Cd4GeSe6 (monoclinic) was studied experimentally, and its unit cell equals a = 12.823 Å. InBr (TlI type) was studied experimentally, and its unit cell equals a = 4.46 Å, b = 12.39 Å, c = 4.73 Å. Ni2MnGa (Fm-3m, L2_1 austenite) was studied experimentally, and its unit cell equals a = 5.82 Å. As measured, YbC6 (P63/mmc, first-stage intercalation compound, hexagonal) is found to have a unit cell of a = 4.32 Å, c = 9.147 Å.